Laboratory data

[measured] Ta (573 K): thermal conductivity = 58 W/(m K)